composition & method & defect level above the valence band [eV] \\
\hline
Si (p-type, B-doped Czochralski, after rapid thermal processing, for vacancy-carbon-oxygen complex) & experiment & 0.34 \\
GaAs (Cu-related acceptor, site assignment uncertain, for Cu) & experiment & 0.45 \\